Values from experiment

Measurements on InP (F-43m, zincblende, calorimetric, 200 K) yield a Debye temperature of 424 K. Measurements on Zn (low-temperature limit, calorimetric) yield a Debye temperature of 336 K. By experiment, one obtains for Hf11Nb33Ta34Ti11Zr11 (Im-3m, calorimetric) a Debye temperature of 225 K. By experiment, one obtains for Ta (mostly from very low temperature heat capacity, calorimetric) a Debye temperature of 240 K. Measurements on Sn (white, chosen to fit specific heat at 100-300 K, calorimetric, 100 to 300 K) yield a Debye temperature of 165 K. By experiment, one obtains for Pb (from low-temperature T^3 heat capacity, calorimetric) a Debye temperature of 108 K. By experiment, one obtains for Be (calorimetric) a Debye temperature of 1400 K. By experiment, one obtains for W a Debye temperature of 346 K. By experiment, one obtains for Gd3Ga5O12 a Debye temperature of 520 K. By experiment, one obtains for W (low temperature limit) a Debye temperature of 400 K. Measurements on MoS2 (from measurements near half the Debye temperature) yield a Debye temperature of 290 K. Measurements on Au (effective value at T near half the Debye temperature, calorimetric) yield a Debye temperature of 180 K. Measurements on K (low-temperature limit, T to 0 K, calorimetric) yield a Debye temperature of 89.4 K. By experiment, one obtains for Ag (from the -2 moment of the phonon spectrum (Debye-Waller type)) a Debye temperature of 211 K. Measurements on Pb (fit of Debye model to heat capacity, calorimetric) yield a Debye temperature of 88 K. By experiment, one obtains for PbSe a Debye temperature of 144 K. Measurements on C (diamond) yield a Debye temperature of 2219 K. Measurements on Fe2(SO4)3(NH4)2SO4(H2O)24 yield a Debye temperature of 250 K. By experiment, one obtains for Na (mostly from very low temperature heat capacity, calorimetric) a Debye temperature of 158 K. Measurements on Pt (low-temperature limit, calorimetric) yield a Debye temperature of 237 K. Measurements on Mg (hcp, 298 K) yield a Debye temperature of 330 K. By experiment, one obtains for Ar (solid) a Debye temperature of 95 K. Measurements on KCl (from heat capacity at T via T^3 law, calorimetric, 4 K) yield a Debye temperature of 236 K. Measurements on Pb0.47Sn0.53Te (Fm-3m, NaCl structure, from room-temperature elastic constants, elastic) yield a Debye temperature of 180 K. Measurements on Y (calorimetric, 0 K) yield a Debye temperature of 268 K. Measurements on B (fit at T near theta/2, calorimetric) yield a Debye temperature of 1220 K. Measurements on CsI yield a Debye temperature of 100 K. By experiment, one obtains for Y3Ga5O12 a Debye temperature of 585 K. By experiment, one obtains for KOs2O6 (Fd-3m, β-pyrochlore) a Debye temperature of 280 K. By experiment, one obtains for Rb (0 K) a Debye temperature of 54 K. Measurements on YFe2 (amorphous, Debye fit to recoilless fraction and centre shift) yield a Debye temperature of 280 K. Measurements on KCl (chosen to fit specific heat at 100-300 K, calorimetric, 100 to 300 K) yield a Debye temperature of 230 K.